Values from experiment

Ta2B (traces of γ-TaB, calorimetric) | experimental | Debye temperature 328 K
Zn (from heat capacity at T near half the Debye temperature, calorimetric) | experimental | Debye temperature 240 K
Mo (low-temperature value, T < theta/100, calorimetric) | experimental | Debye temperature 450 K
Nb (moderate-temperature value) | experimental | Debye temperature 275 K
Ir (Fm-3m, fcc, from specific heat between θ/2 and θ, calorimetric) | experimental | Debye temperature 290 K
Bi (low temperature, calorimetric) | experimental | Debye temperature 117 K
KBr (from heat capacity at T near half the Debye temperature, calorimetric) | experimental | Debye temperature 180 K
Cu (from thermal expansion data) | experimental | Debye temperature 325 K
Dy (P63/mmc, hcp, elastic) | experimental | Debye temperature 177 K
Pd (Bloch-Grüneisen fit, high-temperature value (theta/3 to theta), resistivity) | experimental | Debye temperature 270 K
Sc (low temperature) | experimental | Debye temperature 359 K
N2 (solid, isotope 14N2, 10 K) | experimental | Debye temperature 73 K
USn3 (Pm-3m, Cu3Au type, calorimetric) | experimental | Debye temperature 195 K
N2 (Pa-3, α, low-temperature limit, calorimetric) | experimental | Debye temperature 83.6 K
Ti2O3 | experimental | Debye temperature 674 K
Li (effective value at T near half the Debye temperature, calorimetric) | experimental | Debye temperature 420 K